Ca0.67Y0.33F2.33 (liquidus maximum of solid solution, composition approximate) | measured | melting point 1443 °C